Measured properties

Measurements on K0.33TaS2(H2O)0.6 (P-62c, directly measured, not X-ray) yield a density of 5 g/cm³.
By experiment, one obtains for Th a density of 12 g/cm³.
Measurements on SiO2 (hexagonal) yield a density of 2.6 g/cm³.
By experiment, one obtains for Zn3Al2(SiO4)3(H2O)5 (zinalsite) a density of 2.5 g/cm³.
By experiment, one obtains for AlB12 (tetragonal) a density of 2.6 g/cm³.
Measurements on CuSO4(H2O)5 (chalcanthite, 289 K) yield a density of 2.3 g/cm³.
Measurements on FeTiH1.06 (tetragonal) yield a density of 5.9 g/cm³.
By experiment, one obtains for AgCl (Fm-3m, cerargyrite, calculated from lattice constants) a density of 5.5 g/cm³.
By experiment, one obtains for Am2O3 (P-3m1, hexagonal La2O3 type) a density of 12 g/cm³.
Measurements on Pb(NS)2 yield a density of 4.2 g/cm³.
Measurements on Ni2SiO4 (spinel, 298 K) yield a density of 5.3 g/cm³.
Measurements on Mg(NO3)2(H2O)6 (given as specific gravity) yield a density of 1.6 g/cm³.